Laboratory data

According to lab measurements, Ti (Debye fit near T/theta = 0.3, calorimetric) has a Debye temperature of 355 K. In the laboratory, Ar (solid, from heat capacity at T near half the Debye temperature, calorimetric) shows a Debye temperature of 90 K. In the laboratory, WSi2 (from fit to resistivity curve, along [001], resistivity) shows a Debye temperature of 613 K. According to lab measurements, YBa2Cu3O7 (from specific heat at 100 K, electronic term subtracted, calorimetric, 100 K) has a Debye temperature of 466 K. In the laboratory, Li0.9Mo6O17 (calorimetric) shows a Debye temperature of 365 K. According to lab measurements, TlBr (Pm-3m, CsCl type, elastic) has a Debye temperature of 114 K. In the laboratory, Re (P63/mmc, hcp) shows a Debye temperature of 450 K. In the laboratory, NbC0.5 (rhombic, calorimetric) shows a Debye temperature of 662 K. In the laboratory, LiF (near 0 K, from T^3 law, calorimetric) shows a Debye temperature of 730 K. In the laboratory, Ni (from room-temperature mean sound velocity, elastic) shows a Debye temperature of 471 K. In the laboratory, CaCO3 (R-3c, calcite, Hill average from single-crystal elastic constants, elastic, 298 K) shows a Debye temperature of 494.8 K. In the laboratory, YbB6 (effective value at the Yb site, 4.2 K) shows a Debye temperature of 171 K. In the laboratory, PbS (rock salt, 300 K) shows a Debye temperature of 229 K. According to lab measurements, PbSe (Fm-3m, NaCl type) has a Debye temperature of 191 K. In the laboratory, Hg (I4/mmm, β, Aa) shows a Debye temperature of 93 K. According to lab measurements, Au (from data above 16 K, calorimetric) has a Debye temperature of 165 K. According to lab measurements, KCl (value at 0 K, from heat capacity, calorimetric, 0 K) has a Debye temperature of 235 K. In the laboratory, Zn shows a Debye temperature of 327 K. In the laboratory, Cu (bulk, diffraction) shows a Debye temperature of 343 K. According to lab measurements, CsCl (Pm-3m, CsCl type, diffraction) has a Debye temperature of 151 K. In the laboratory, I2 (from heat capacity near T = half theta, calorimetric) shows a Debye temperature of 105 K. In the laboratory, Pt (zero-temperature value, extrapolated from 4 K, elastic) shows a Debye temperature of 238.44 K. In the laboratory, Fe (from specific heat at half the Dulong-Petit value, calorimetric) shows a Debye temperature of 420 K. In the laboratory, Sn (calorimetric, 298 K) shows a Debye temperature of 165 K. According to lab measurements, Cr (from low-temperature T^3 heat capacity, calorimetric) has a Debye temperature of 630 K. According to lab measurements, Sn (low-temperature value) has a Debye temperature of 200 K. In the laboratory, TiN (Fm-3m, B1, computed per mole of metal atoms, not per mole of all atoms, calorimetric) shows a Debye temperature of 636 K. In the laboratory, Pr (α, at 0 K, elastic) shows a Debye temperature of 153 K. According to lab measurements, Tl has a Debye temperature of 87.5 K. In the laboratory, Ba8Ni4Ge42 (calorimetric) shows a Debye temperature of 281.5 K. In the laboratory, LaNi4Cu (polycrystal, calorimetric) shows a Debye temperature of 337.4 K. In the laboratory, ZnSe (cubic, 300 K) shows a Debye temperature of 273 K.